Experimental results

When SiC (solubility limit, for As) is measured, the solid solubility is 5e+16 per cm³.
Researchers measured Si (maximum, for W) and found that its solid solubility is 9e+13 per cm³.
Researchers measured SiC (growth on (000-1) face, for Al, 2573 K) and found that its solid solubility is 7e+20 per cm³.
When CdTe (total Au, diffused, Cd pressure 9e-3 atm, for Au, 1173 K) is measured, the solid solubility is 1e+20 per cm³.
Researchers measured SiC (4H, maximum, for P) and found that its solid solubility is 1e+21 per cm³.
Researchers measured InAs (co-doping, Zn/Se = 1:1, for Zn + Se, 1173 K) and found that its solid solubility is 1.9e+21 per cm³.
Researchers measured InAs (Zn and Se together, Zn/Se = 1:3, for Zn+Se, 1173 K) and found that its solid solubility is 1.12e+21 per cm³.
When InAs (co-doping, Zn/Se = 1:3, for Zn + Se, 1073 K) is measured, the solid solubility is 3.7e+20 per cm³.